Reported measurements

As measured, GdFeO3 (Pnma, GdFeO3-type perovskite, mean over the BO6 octahedron, for Fe-O) is found to have a bond length of 2.014 Å.
As measured, V2O5 (longest of five bonds, to O shared by three V, for V-O) is found to have a bond length of 2.02 Å.
Se (monoclinic, for Se-Se) was studied experimentally, and its bond length equals 2.34 Å.
As measured, Si5O(PO4)6 (mean of six Si-O in SiO6 octahedron, Si site symmetry 3, for Si-O) is found to have a bond length of 1.768 Å.
MgO (mean metal-oxygen distance in coordination shell, for Mg-O) was studied experimentally, and its bond length equals 2.106 Å.
NaCl (fcc, for Na-Cl) was studied experimentally, and its bond length equals 2.82 Å.
AlB2 (P6/mmm, AlB2 type, hP3, for B-B) was studied experimentally, and its bond length equals 1.735 Å.
As measured, P(CN)3 (for P-C) is found to have a bond length of 1.8 Å.
As measured, Fe0.5Cu0.5Cr2S4 (F-43m, powder, cation-ordered spinel, for Fe-S, 298 K) is found to have a bond length of 2.261 Å.
Sr9Ca(PO4)6Cl2 (P63/m, chlorapatite, Eu2+-doped, Sr(II) site, for Sr-Cl) was studied experimentally, and its bond length equals 3.06 Å.
Cs2Re2Br8 (Pbca, Br(1) site, for Re-Br) was studied experimentally, and its bond length equals 2.474 Å.
TaSe3 (P21/m, TaSe3 type, monoclinic, shortest Ta-Se distance, TaII-SeVI, for Ta-Se) was studied experimentally, and its bond length equals 2.6 Å.
Pd3S (Ama2, shortest, for Pd-Pd) was studied experimentally, and its bond length equals 2.75 Å.
As measured, H2O (hexagonal ice, hydrogen-bonded O...O neighbour distance, for O-O) is found to have a bond length of 2.76 Å.
CsCuCl3 (shortest equatorial bonds of elongated CuCl6 octahedron, for Cu-Cl) was studied experimentally, and its bond length equals 2.28 Å.
LiIO3 (mean over octahedral Li-O distances, for Li-O) was studied experimentally, and its bond length equals 2.13 Å.